Laboratory data

[experimental] NaCl (400 K): density = 2.1283 g/cm³
[experimental] NaIO4(H2O)3 (trigonal, 291 K): density = 3.219 g/cm³
[experimental] Mn: density = 7.5 g/cm³
[experimental] Hg3Br2Se2 (powder): density = 7.24 g/cm³
[experimental] PbSO4: density = 6.4 g/cm³
[experimental] LuAl2: density = 6.552 g/cm³
[experimental] Na0.33Al1.67Mg0.33Si4O10(OH)2 (powder, montmorillonite): density = 2.5 g/cm³
[experimental] Li2Sr4B12O23 (P21/c, calculated from X-ray cell): density = 3.478 g/cm³